Reported measurements

AgBr (Fm-3m, rock salt) by measurement -> elastic constant C44 7.28 GPa
LiBr (295 K) by measurement -> elastic constant C44 19.3 GPa
RbI (Fm-3m, NaCl structure, adiabatic, 4.2 K) by measurement -> elastic constant C44 2.92 GPa
GaAs (4 K) by measurement -> elastic constant C44 60 GPa
ThO2 (fluorite, 298 K) by measurement -> elastic constant C44 79 GPa
Zn (P63/mmc, hcp, adiabatic, 295 K) by measurement -> elastic constant C44 38.79 GPa
SiC (P63mc, 4H, 300 K) by measurement -> elastic constant C44 163 GPa
CdS (hexagonal, 298 K) by measurement -> elastic constant C44 14.9 GPa
LaB6 (300 K) by measurement -> elastic constant C44 90.1 GPa
TlBr (cubic, 120 K) by measurement -> elastic constant C44 9.32 GPa
NaCl (halite, 298 K) by measurement -> elastic constant C44 12.84 GPa
Ge (298 K) by measurement -> elastic constant C44 67.1 GPa